{"formula": "MnTiO3 (MnTiO3-II (LiNbO3 structure), isothermal, pressure derivative assumed 4)", "source": "lab-measured", "bulk modulus [GPa]": 158}
{"formula": "GeO2 (amorphous, fused germania)", "source": "lab-measured", "bulk modulus [GPa]": 23}